composition & method & formation enthalpy [kJ/mol] \\
\hline
USb2 (298.15 K) & experiment & -174 \\
V0.33H0.67 & experiment & -18 \\
Cu3P & experiment & -125 \\
B2O3 (hexagonal, 298 K) & experiment & -1270 \\
Li2Se (298.15 K) & experiment & -426 \\
Ba(ClO3)2(H2O) (C2/c, 298 K) & experiment & -1070 \\
Bi2S3 (298 K) & experiment & -143 \\
S (β (monoclinic)) & experiment & 0.3 \\
Zn3P2 (298 K) & experiment & -195 \\
LiBH4 & experiment & -190 \\
NaBr (298 K) & experiment & -360 \\
P4O6 (derived using P4O10 formation enthalpy of -2983.1 kJ/mol) & experiment & -1640 \\
In2S3 (298 K) & experiment & -356 \\
In2Te3 (α) & experiment & -172 \\
BaPtCl6 (298 K) & experiment & -1180 \\
Mg3Si4O10(OH)2 (talc, 298.15 K) & experiment & -5900 \\
HgS (α) & experiment & -58 \\
K2S2O6 (P321, K1_1 type, 298 K) & experiment & -1740 \\
CaMgSi2O6 (C2/c, diopside, assessed for consistency with phase equilibria, 298 K) & experiment & -3200 \\
RbBr (298 K) & experiment & -389 \\
Ce(NO3)3(H2O)4 (tetrahydrate) & experiment & -2500 \\
ZnSe (α, second-law evaluation of vapour pressure, 298.15 K) & experiment & -183 \\
Cu3Se2 (mean of direct synthesis calorimetry and electrochemical cell results, 298.15 K) & experiment & -97 \\
AgBr (298 K) & experiment & -101 \\
GaAs (298 K) & experiment & -87 \\
HgO (Pnma, montroydite (red), 298.15 K) & experiment & -91 \\
YCl3(H2O)6 (monoclinic) & experiment & -2850 \\
WC (298 K) & experiment & -38 \\
Cs2CO3 (298 K) & experiment & -1150 \\
Mg2Si (Fm-3m, cubic) & experiment & -64 \\
CaGeO3 (triclinic, 298 K) & experiment & -1290 \\
KHg10 (298 K) & experiment & -152 \\